By experiment, one obtains for SiO0.54N0.59 (film, at 248 nm) a refractive index of 2.0821.

By experiment, one obtains for NH4H2PO4 (at 1060 nm, in the basal plane, 293 K) a refractive index of 1.51.

By experiment, one obtains for Al2O3 (R-3c, at 400 nm, sapphire) a refractive index of 1.8.

Measurements on SnO2 (at 589 nm, cassiterite, greatest principal value) yield a refractive index of 2.1.

Measurements on TlAl(SO4)2(H2O)12 (at 718 nm, alum, 283 to 296 K) yield a refractive index of 1.4923.

Measurements on LiGaO2 (at 500 nm, orthorhombic, greatest principal value) yield a refractive index of 1.7791.

By experiment, one obtains for RbI (Fm-3m, at 486 nm, rock-salt) a refractive index of 1.6672.

Measurements on NaCaB5O6(OH)6(H2O)5 (at 589 nm, ulexite, greatest principal value) yield a refractive index of 1.52.

By experiment, one obtains for CaSO4 (at 589 nm, anhydrite (natural, orthorhombic), greatest principal value) a refractive index of 1.614.

Measurements on Al2O3 (at 630 nm, α (sapphire), in the basal plane) yield a refractive index of 1.768.

Measurements on Al2Si4O10(OH)2 (at 589 nm, pyrophyllite, mean index) yield a refractive index of 1.58.

By experiment, one obtains for Te (at 14000 nm, trigonal, in the basal plane) a refractive index of 4.775.